Experimental results

Task: give the experimental result for Fe2O3 (α, canted, with weak ferromagnetism).
Answer: magnetic order antiferromagnetic

Q: What magnetic order has been measured for Fe2O3 (hematite, canted, weak ferromagnet above Morin transition, 298 K)?
A: antiferromagnetic.

Task: give the experimental result for La0.6Sr0.4MnO3 (powder, rhombohedral).
Answer: magnetic order ferromagnetic

Task: give the experimental result for Ga0.963Mn0.037As (before hydrogenation).
Answer: magnetic order ferromagnetic

Q: What magnetic order has been measured for Fe78Mn22 (P63/mmc, ε (hcp))?
A: antiferromagnetic.

Task: give the experimental result for SrGd2Fe2O7.
Answer: magnetic order antiferromagnetic

Task: give the experimental result for FeNb3S6 (P6322).
Answer: magnetic order antiferromagnetic

Q: What magnetic order has been measured for Fe2F5(H2O)2 (inverse weberite)?
A: ferrimagnetic.

Q: What magnetic order has been measured for UPt3 (weak, small moment in basal plane)?
A: antiferromagnetic.

Q: What magnetic order has been measured for EuFe2As2 (ThCr2Si2 type)?
A: antiferromagnetic.

Q: What magnetic order has been measured for ZnFe2O4 (Fd-3m, normal spinel, bulk, below 10.5 K)?
A: antiferromagnetic.

Q: What magnetic order has been measured for Ni44.4Mn36.2Sn14.9Cu4.5 (polycrystal, martensite, low-temperature martensite; austenite is ferromagnetic)?
A: ferrimagnetic.

Task: give the experimental result for Nd3Co11B4 (P6/mmm).
Answer: magnetic order ferromagnetic

Task: give the experimental result for YFe4Al8 (I4/mmm, ThMn12 type, Fe sublattice, possible spin-glass state at lower temperature).
Answer: magnetic order antiferromagnetic

Task: give the experimental result for CoO (fcc).
Answer: magnetic order antiferromagnetic

Task: give the experimental result for Sr2Fe0.95Sc0.05ReO6 (Immm, powder).
Answer: magnetic order ferrimagnetic